[measured] Ta2O5 (film, at 8000 nm, electron-beam evaporated or sputtered): refractive index = 1.95